Measured properties

formula	resistivity (measured) [μΩ cm]
Pt0.908Ru0.092 (composition converted from weight percent)	31.5
Sm (273 K)	90
Au (Fm-3m, fcc)	2.25
Au (293 K)	2.18
Fe (pure sample, 273 K)	8.6
Rh (291 K)	5
Sm (R-3m, α-Sm type, 298 K)	94
Al (300 K)	2.82
Sb (rhombohedral, 298 K)	43.5
Fe (80 K)	0.693
Ni (273 to 373 K)	8
Ag (conductivity)	1.59
Cu0.4178Pd0.5822 (350 K)	47.11
Ni3Al (Pm-3m, L1_2, smoothed values, 500 K)	44.75
Au (fcc, 298 K)	2.255
Mg (residual resistivity subtracted, 273.15 K)	3.94